InSb (direct) by measurement -> band gap 0.23 eV
AgGaSiSe4 (orthorhombic, 100 K) by measurement -> band gap 2.42 eV
ZnS (cubic, bulk, approximate) by measurement -> band gap 3.68 eV
HfSe2 (indirect, E perpendicular to c, optical transmission, 298 K) by measurement -> band gap 1.13 eV
FeSe2 by measurement -> band gap 0.9 eV
CuIn0.95Ga0.05Se2 (film, solar cell absorber, average in depletion region, external quantum efficiency) by measurement -> band gap 0.99 eV
CsCdInTe3 (direct) by measurement -> band gap 1.78 eV
SiC (P63mc, 6H, excitonic gap, 4.2 K) by measurement -> band gap 3.02 eV
CuBr (direct, 300 K) by measurement -> band gap 2.94 eV
CuInSe2 (direct, approximate value, from absorption edge) by measurement -> band gap 1.0 eV
ZnSnAs2 by measurement -> band gap 0.67 eV
Tl4SnS4 (monoclinic) by measurement -> band gap 2.0 eV
Al0.38Ga0.62As (film, (110) face, approximate, cleaved superlattice layer, oxygen adsorbates on surface, scanning tunnelling spectroscopy) by measurement -> band gap 1.8 eV
GaP (approximate value) by measurement -> band gap 2.2 eV
(In0.36Ga0.64)2O3 (film) by measurement -> band gap 4.02 eV
CdP2 by measurement -> band gap 2.02 eV